Bandgap
- Th3Al2: 0 eV
- ThAl3: 0 eV